Experimental results

compound, source, formation enthalpy [kJ/mol]
"KAlSiO4 (kaliophilite, 298 K)", lab-measured, -2120